Measured properties

- Au (fcc, 373 K): linear thermal expansion coefficient (measured) 14.16 10⁻⁶/K
- CaF2 (300 K): linear thermal expansion coefficient (measured) 18.8 10⁻⁶/K
- B2O3 (amorphous): linear thermal expansion coefficient (measured) 15.2 10⁻⁶/K
- Fe2TiO5 (pseudobrookite, Cmcm setting, along c, 293 to 793 K): linear thermal expansion coefficient (measured) 14.6 10⁻⁶/K
- Mg2Si2O6 (orthoenstatite, mean from room temperature, along b): linear thermal expansion coefficient (measured) 15.4 10⁻⁶/K
- B4NH (amorphous, film, LPCVD film, approximate composition): linear thermal expansion coefficient (measured) 2.2 10⁻⁶/K
- Ti (273 to 573 K): linear thermal expansion coefficient (measured) 8.2 10⁻⁶/K
- BeO (ceramic, 99.5% BeO, density 2.87 g/cm3): linear thermal expansion coefficient (measured) 7.5 10⁻⁶/K
- Ba: linear thermal expansion coefficient (measured) 18.4 10⁻⁶/K
- Pt (typical value, moderate temperatures): linear thermal expansion coefficient (measured) 9 10⁻⁶/K
- BeO (ceramic, 99% beryllia): linear thermal expansion coefficient (measured) 9.54 10⁻⁶/K
- Zr0.97Y0.06O2.03 (polycrystal, tetragonal, 293 to 1273 K): linear thermal expansion coefficient (measured) 10.4 10⁻⁶/K
- H2O (ice, 273 K): linear thermal expansion coefficient (measured) 55.8 10⁻⁶/K
- Mo (room temperature or 0-100 C mean): linear thermal expansion coefficient (measured) 4.9 10⁻⁶/K
- NbVO5 (Pnma, powder, orthorhombic, 298 to 873 K): linear thermal expansion coefficient (measured) -6.63 10⁻⁶/K
- Mg2Si2O6 (protoenstatite, mean above 1087 °C, along b): linear thermal expansion coefficient (measured) 38.1 10⁻⁶/K
- Si3N4 (P63, β, along a, 273 to 1273 K): linear thermal expansion coefficient (measured) 3.23 10⁻⁶/K
- InN (along c, 300 K): linear thermal expansion coefficient (measured) 2.751 10⁻⁶/K
- V (body-centered cubic, 298 to 773 K): linear thermal expansion coefficient (measured) 9.69 10⁻⁶/K
- NaCl (from volume expansion, one third of beta): linear thermal expansion coefficient (measured) 40 10⁻⁶/K
- Al2O3 (ceramic, 99.5% pure, 298 to 1073 K): linear thermal expansion coefficient (measured) 8 10⁻⁶/K
- CaCO3 (Pnma, aragonite, principal axis 3): linear thermal expansion coefficient (measured) 33 10⁻⁶/K
- U (293 to 884 K): linear thermal expansion coefficient (measured) 19.6 10⁻⁶/K
- FeO (373 to 673 K): linear thermal expansion coefficient (measured) 12.3 10⁻⁶/K